{"formula": "YBa2Cu3O7 (orthorhombic, Ba-O(3) bond, for Ba-O)", "source": "experimental", "bond length [Å]": 2.9594}
{"formula": "(NH4)2PbCl6 (cubic, for Pb-Cl)", "source": "experimental", "bond length [Å]": 2.48}
{"formula": "Al5BO9 (mean over BO3 triangle, for B-O, 298 K)", "source": "experimental", "bond length [Å]": 1.3769}
{"formula": "Dy (α, hP2, for Dy-Dy, 298 K)", "source": "experimental", "bond length [Å]": 3.504}
{"formula": "CrF2 (four short bonds of 4+2 coordination, for Cr-F)", "source": "experimental", "bond length [Å]": 1.98}
{"formula": "Na2B8O13 (8-coordinate Na site, for Na-O)", "source": "experimental", "bond length [Å]": 2.56}
{"formula": "IrSb (P63/mmc, NiAs type, for Ir-Sb)", "source": "experimental", "bond length [Å]": 2.68}
{"formula": "Nd0.8Sr0.2Mn0.8Co0.2O3 (Pnma, powder, orthorhombic perovskite, mean B-O, mixed Mn/Co site, sol-gel sample, for Mn-O)", "source": "experimental", "bond length [Å]": 1.958}